Experimental results

RbTiOPO4 | lab-measured | unit cell a = 13.03 Å, b = 6.53 Å, c = 10.57 Å
La3Rh4Ge4 (U3Ni4Si4 type) | lab-measured | unit cell a = 4.175 Å, b = 4.241 Å, c = 25.234 Å
Ba(Er0.5Ta0.5)O3 (Fm-3m, (NH4)3FeF6 type ordered perovskite) | lab-measured | unit cell a = 8.423 Å
HfSiO4 (I41/amd, zircon type (hafnon), synthetic) | lab-measured | unit cell a = 6.573 Å